Researchers measured Li2SO4(H2O) (free (constant stress), along b) and found that its static permittivity is 10.3.

When Bi4(SiO4)3 (ceramic, at 15 GHz, sintered tape) is measured, the static permittivity is 13.3.

When Sn (semiconducting tin) is measured, the static permittivity is 24.

When Sm2S3 (at 1 kHz) is measured, the static permittivity is 18.

When Al2O3 (ceramic, 50 Hz to 1 MHz, 293 to 373 K) is measured, the static permittivity is 8.5.

When BaTiO3 (clamped, in the basal plane) is measured, the static permittivity is 2300.

When SiO2 (amorphous, low frequency) is measured, the static permittivity is 3.9.

When SiO2 (amorphous, silica glass, transparent silica glass, at 1 MHz) is measured, the static permittivity is 3.7.

Researchers measured Pb0.94Sr0.06(Ti0.47Zr0.53)O3 (ceramic, poled, unclamped (constant stress), in the basal plane) and found that its static permittivity is 1475.

Researchers measured Ta2O5 and found that its static permittivity is 27.6.

Researchers measured CsI (Pm-3m, CsCl structure, 350 K) and found that its static permittivity is 6.62.

Researchers measured SrBi5.6Nd2.4Ti7O27 (ceramic, microwave) and found that its static permittivity is 104.

Researchers measured BaSO4 (barite, along b) and found that its static permittivity is 12.6.

When KH2PO4 (unclamped (constant stress), along c, 298 K) is measured, the static permittivity is 21.

When Zr0.7Zn0.1Ta0.2TiO4 (ceramic, microwave frequency, sintered at 1300 C) is measured, the static permittivity is 42.5.

When Si3N4 (amorphous, film, 1750 A film deposited at 850 C from SiCl4/NH3) is measured, the static permittivity is 7.1.

When BN (at 100 Hz to 100 MHz, 283 K) is measured, the static permittivity is 4.15.

When KTiOAsO4 is measured, the static permittivity is 18.

When Ge (at 1 MHz, 298 K) is measured, the static permittivity is 16.

When H2O (P63/mmc, ice Ih, 273.15 K) is measured, the static permittivity is 91.2.

When Al2O3 (ceramic, commercial 99% alumina ceramic, at 10 GHz, 298 K) is measured, the static permittivity is 9.31.

When Al2O3 (R-3c, sapphire, 1 kHz to 1 GHz, in the basal plane, 773 K) is measured, the static permittivity is 9.9.

Researchers measured PbCO3 (cerussite, at 75 cm wavelength, along a) and found that its static permittivity is 25.4.

When Na0.46Bi0.46Ba0.08TiO3 (P4mm, film, tetragonal, at 1 kHz, PLD film on Pt/TiO2/SiO2/Si, 298 K) is measured, the static permittivity is 1000.

When LiTaO3 (constant stress (free), in the basal plane) is measured, the static permittivity is 51.

Researchers measured Gd3Ga5O12 (Ia-3d, garnet, 298 K) and found that its static permittivity is 12.08.

When CdS (film, effective value for high-frequency thickness-mode transducer, along c) is measured, the static permittivity is 9.53.

Researchers measured SiO2 (amorphous, fused silica, at 1 MHz, fused quartz, 298 K) and found that its static permittivity is 3.78.

Researchers measured BaTiO3 (poled uniaxially, perpendicular to poling axis, in the basal plane, 298 K) and found that its static permittivity is 1450.

When Na2HAsO4(H2O)12 (along b) is measured, the static permittivity is 5.91.

Researchers measured BaMgF4 (clamped, along c) and found that its static permittivity is 8.5.

When Ba3ZnTa2O9 (ceramic, complex perovskite, at microwave frequency, sintered at 1500 C) is measured, the static permittivity is 29.